Laboratory data

CaTi0.6(Mg0.3333Nb0.6667)0.4O3 (ceramic, at 5.4 GHz) | measured | static permittivity 68
TiO2 (P42/mnm, rutile, long-wave electrical value, in the basal plane) | measured | static permittivity 89
KH2PO4 (unclamped, in the basal plane) | measured | static permittivity 42
CaCO3 (R-3c, calcite, at 10 kHz, along c, 290 to 295 K) | measured | static permittivity 8
MgO (microwave frequency) | measured | static permittivity 9.8
Pb(Zr0.52Ti0.48)O3 | measured | static permittivity 1800
CaMoO4 | measured | static permittivity 11
Li2SO4(H2O) (eps11 component, monoclinic crystal) | measured | static permittivity 5.2
AlN (P63mc, wurtzite, 300 K) | measured | static permittivity 8.5
BaTiO3 (ceramic, poled, clamped (constant strain), along poling axis, along c, 298 K) | measured | static permittivity 1260
PbTiO3 (film, sputtered on Pt at 575 C, 298 K) | measured | static permittivity 97
InP (at 10 GHz) | measured | static permittivity 12
KH2PO4 (tetragonal, along c, 298 K) | measured | static permittivity 21
PbZr0.52Ti0.48O3 (film, at 100 kHz, 0.5 wt% Nb2O5 added, 0.3 um sol-gel film, 298 K) | measured | static permittivity 927
SiO2 (amorphous, glass, at 9.4 GHz, 1073 K) | measured | static permittivity 3.9
CdS (hexagonal 6mm, clamped (constant strain), along c) | measured | static permittivity 9.5